Reported measurements

NbN (298 K) by measurement -> standard entropy 34.5 J/(mol K)
BaCO3 (witherite, 298 K) by measurement -> standard entropy 112.2 J/(mol K)